When CaTiO3 (perovskite, orthorhombic, 298 K) is measured, the density is 4.043 g/cm³.

When InAs (763 K) is measured, the density is 5.541 g/cm³.

When Pb9Sb8S21 (semseyite, natural mineral, typical average) is measured, the density is 6.08 g/cm³.

Researchers measured Gd21Co79 (amorphous) and found that its density is 8.7 g/cm³.

When PbMoO4 (given as specific gravity) is measured, the density is 6.92 g/cm³.

When Li2CrO4(H2O)2 (orthorhombic) is measured, the density is 2.15 g/cm³.

When Ca10(PO4)6CO3 (apatite, X-ray density) is measured, the density is 3.16 g/cm³.

Researchers measured PbO (P4/nmm, red, tetragonal (litharge), 303 K) and found that its density is 9.34 g/cm³.

Researchers measured SiO2 (C2/c, coesite, calculated from cell) and found that its density is 2.909 g/cm³.

Researchers measured KMgSO4Cl(H2O)3 (kainite) and found that its density is 2.132 g/cm³.

When CsV(SO4)2(H2O)12 (alum) is measured, the density is 2.03 g/cm³.

Researchers measured Ca3Fe2Si3O12 (andradite garnet) and found that its density is 3.86 g/cm³.

Researchers measured Re (initial density of shock-wave samples) and found that its density is 20.984 g/cm³.

When Sr0.87Ti4(OH)2.26O1.74(SiO4)3(H2O)4 (P-43m, pharmacosiderite type, X-ray density, Sr-exchanged ivanyukite) is measured, the density is 2.341 g/cm³.

Researchers measured Fe3C (Pnma, powder, cementite, ferromagnetic, 300 K) and found that its density is 7.68 g/cm³.

Researchers measured Sr(IO3)2 (288 K) and found that its density is 5.05 g/cm³.